{"formula": "Ge (for Al)", "source": "measured", "solid solubility [per cm³]": 4e+20}